formula, source, band gap [eV]
"InAs (F-43m, zinc blende, direct)", lab-measured, 0.4
"Se (red, electrical and photoconductivity measurements)", lab-measured, 2.5
"Mg2Si (Fm-3m, anti-fluorite)", lab-measured, 0.8
"CuInSe2 (film, electrodeposited, approximate value)", lab-measured, 1.0
"CdS (zincblende, direct, 300 K)", lab-measured, 2.5
AlN (5 K), lab-measured, 6.3
"In2O3 (bixbyite, direct, dipole-forbidden)", lab-measured, 2.9
"CrSBr (direct, electrical gap, scanning tunnelling spectroscopy)", lab-measured, 1.5
Y2O3, lab-measured, 5.7
"Si (intrinsic, 300 K)", lab-measured, 1.1
PbSe (direct), lab-measured, 0.3
SnS2 (grown by chemical vapor transport), lab-measured, 2.2
"CuAlS2 (I-42d, chalcopyrite, approximate)", lab-measured, 3.5
"CuInSe2 (film, Cu:In:Se 23.33:25.46:51.21)", lab-measured, 1.0
Tl3AsSe3, lab-measured, 1.3
In2O3, lab-measured, 3.0
Tl4SnS4 (monoclinic), lab-measured, 1.3
"HgGa2S4 (data interpreted as indirect gap, unpolarized, optical measurements, 300 K)", lab-measured, 2.8
"Se (trigonal, 5 K)", lab-measured, 1.9
BaSi2, lab-measured, 1.3
GeS2, lab-measured, 3.4
GaAs (sphalerite), lab-measured, 1.4
"B (R-3m, α (rhombohedral))", lab-measured, 2.0
Ge0.9Si0.1 (indirect), lab-measured, 0.8